Mg3(NH4)2(PO3OH)4(H2O)8 (P-1, at 589 nm, hannayite, greatest principal value) | measured | refractive index 1.539
Ca2Mn7Si10O28(OH)2(H2O)5 (P-1, at 589 nm, inesite, middle principal value) | measured | refractive index 1.6384
ZnS (mean over 5-16 um) | measured | refractive index 2.2
Al (at 492 nm, measured in vacuum) | measured | refractive index 0.68
KH2PO4 (at 577 nm, tetragonal, along c, 223 K) | measured | refractive index 1.4709
BeAl2O4 (at 750 nm, Ti-doped) | measured | refractive index 1.74
Ta2O5 (amorphous, film, at 633 nm) | measured | refractive index 2.2
C (Fd-3m, at 700 nm, diamond) | measured | refractive index 2.4062
Si3N4 (P31c, polycrystal, α, in the basal plane) | measured | refractive index 2.03
Zn0.5Mg0.5Ga2O4 (Fd-3m, at 800 nm, spinel) | measured | refractive index 1.935
Mg6Fe2(CO3)(OH)16(H2O)4 (at 589 nm, pyroaurite) | measured | refractive index 1.564
RbAl(SO4)2(H2O)12 (at 431 nm, alum, relative to air, 280 to 294 K) | measured | refractive index 1.4662
PbO (P4/nmm, at 589 nm, litharge, in the basal plane) | measured | refractive index 2.64
CaSiO3 (P-1, at 589 nm, wollastonite, middle principal value) | measured | refractive index 1.632
ZnSe (infrared window material) | measured | refractive index 2.41
Ca5(PO4)3Cl (at 589 nm, chlorapatite, monoclinic, natural mineral, minor F and OH, middle principal value) | measured | refractive index 1.667
Ca3Cr2(OH)12 (powder, at 589 nm, hydrogarnet) | measured | refractive index 1.706
NH4UO2PO4(H2O)3 (at 589 nm, uramphite, in the basal plane) | measured | refractive index 1.585
CdTe (in the infrared) | measured | refractive index 2.7
MgF2 (film, nominal visible value) | measured | refractive index 1.38
MnO (at 589 nm) | measured | refractive index 2.23
NH4H2PO4 (at 1152.28 nm, relative to air, in the basal plane, 298 K) | measured | refractive index 1.5036
KH2PO4 (at 400 nm, in air, in the basal plane) | measured | refractive index 1.524
SiO2 (at 1600 nm, quartz, along c) | measured | refractive index 1.5355
KBO2 (R-3c, at 589 nm, trigonal, along c) | measured | refractive index 1.45
ZnK2(SO4)2(H2O)6 (at 589 nm, middle principal value, 298 K) | measured | refractive index 1.4833
Na2SO4 (at 589 nm, thenardite, least principal value) | measured | refractive index 1.47
InP (at 1000 nm) | measured | refractive index 3.29
AlO(OH) (at 589 nm, boehmite, greatest principal value) | measured | refractive index 1.665
Ba2NaNb5O15 (at 532 nm, middle principal value, 293 K) | measured | refractive index 2.366
CaWO4 (I41/a, at 589 nm, scheelite, along c) | measured | refractive index 1.936
CaTiO3 (at 589 nm, perovskite, orthorhombic, mean index) | measured | refractive index 2.4